- SnPO3F (one of three inequivalent P-O bonds, for P-O): bond length (measured) 1.51 Å
- Ni2P2O7 (P21/c, α, to bridging oxygen of diphosphate, for P-O, 298 K): bond length (measured) 1.61 Å
- PtI3 (mean, Pt(II) site, for Pt-I): bond length (measured) 2.618 Å
- MgTh(NO3)6(H2O)8 (P21/c, shortest of six distinct Th-O distances, for Th-O): bond length (measured) 2.5 Å
- MoO2 (monoclinic distorted rutile, shorter of two alternating Mo-Mo distances, for Mo-Mo): bond length (measured) 2.51 Å
- Au (fcc, for Au-Au, 293 K): bond length (measured) 2.8793 Å
- Cs3Re3Cl12 (Ama2, terminal Cl, out of plane of Re triangle, for Re-Cl): bond length (measured) 2.359 Å
- Pu (Fddd, γ, for Pu-Pu, 508 K): bond length (measured) 3.026 Å
- Ag2F (P-3m1, anti-CdI2 type, for Ag-F): bond length (measured) 2.451 Å
- N2H5BF4 (C2/c, to F(2) site, for B-F): bond length (measured) 1.325 Å
- KReO4 (I41/a, for K-O): bond length (measured) 2.78 Å
- KLiPt(CN)4(H2O)2 (Pna21, intra-chain Pt-Pt stacking distance, for Pt-Pt): bond length (measured) 3.2 Å